Q: What linear thermal expansion coefficient has been measured for Fe3O4 (Fd-3m, magnetite, mean coefficient)?
A: 8.7 10⁻⁶/K.

Task: give the experimental result for LiH (373 K).
Answer: linear thermal expansion coefficient 40 10⁻⁶/K

Task: give the experimental result for CsBr (173 K).
Answer: linear thermal expansion coefficient 43.1 10⁻⁶/K

Q: What linear thermal expansion coefficient has been measured for Ho (along c, 100 K)?
A: -70 10⁻⁶/K.

Q: What linear thermal expansion coefficient has been measured for As (R-3m, A7, along c)?
A: 40 10⁻⁶/K.

Task: give the experimental result for Mg2Al4Si5O18 (ceramic, cordierite, 97% dense, 298 to 923 K).
Answer: linear thermal expansion coefficient 1.6 10⁻⁶/K

Task: give the experimental result for Re (373 K).
Answer: linear thermal expansion coefficient 6.6 10⁻⁶/K

Task: give the experimental result for CdTe (F-43m, zinc blende).
Answer: linear thermal expansion coefficient 4.5 10⁻⁶/K